composition	density (experimental) [g/cm³]
Cu2(OH)3Cl (R-3, paratacamite)	3.8
Th(PO3)4 (orthorhombic, 289 K)	4.1
Sn (grey, diamond, 298 K)	5.8
Cu2(SO4)O (C2/m, dolerophanite, calculated from X-ray cell)	4.2
Sr (cubic)	2.6
TiF4	2.8
Mn3Al2(SiO4)3 (spessartite, natural gem, from specific gravity)	4.2
Mo (given as specific gravity)	10
Al (given as specific gravity)	2.7
Pa (body-centered tetragonal, 298 K)	15
Mg6Cr2(OH)16CO3(H2O)4 (barbertonite, calculated from lattice constants)	2.1
B (β (rhombohedral))	2.4
AlO(OH) (orthorhombic)	3.4
LaP	5.2
ZrSiO4 (I41/amd, zircon, specific gravity)	4.7
Ta	16
Cu2MnSiS4 (orthorhombic, calculated from X-ray cell)	3.7
Pb9Sb8S21 (semseyite, monoclinic)	6
Sn (I41/amd, tetragonal, calculated from X-ray cell)	7.3
Cl (polycrystal, solid, 0 K)	2.2
Ca(UO2)2(PO4)2(H2O)10 (autunite, specific gravity)	3.1
Na3AlF6	2.9
ZnSiP2 (I-42d, chalcopyrite)	3.4
Se (amorphous, black, glassy, 293 K)	4.3